formula, source, superconducting temperature [K]
"Nb0.6Os0.4 (P42/mnm, D8_b (sigma, FeCr type))", measured, 1.89
"In (film, thin film)", measured, 3.7
NbN (cubic), measured, 17.1
"La2CuO4.1 (Fmmm, approximate oxygen content)", measured, 40